Experimental results

Al2O3 (ceramic, 99.5% purity) | experimental | Vickers hardness 14.7 GPa
Si ((111) face) | experimental | Vickers hardness 11 GPa
C (polycrystal, diamond, CVD, high optical quality) | experimental | Vickers hardness 81 GPa
SiC (ceramic, 1.8% porosity) | experimental | Vickers hardness 20.8 GPa